Reported measurements

formula, source, ferroelectric Curie temperature [°C]
"Pb0.85Sn0.15Ti0.95Mn0.05O3 (ceramic, tetragonal perovskite, nominal composition, >95% dense)", measured, 458
LiNbO3 (stoichiometric), measured, 1200